Table 1. Forbidden gap of some solids
Material	Eg (eV)
KSb	0.9
KSb₅S₈	1.82